Reported measurements

| compound | transition pressure [GPa], lab-measured |
|---|---|
| Ge2Sb2Te5 (metastable distorted rocksalt, to amorphous, completion (crystalline peaks vanish), approximate) | 22 |
| S (orthorhombic, to bct S-II, 298 K) | 38 |
| SmS (Fm-3m, black (NaCl type), to golden metallic phase, approximate value) | 0.65 |
| Nd2O3 (P-3m1, A-type, to monoclinic P2/m, onset) | 27 |